Experimental results

- AlSb (300 K): band gap (measured) 1.52 eV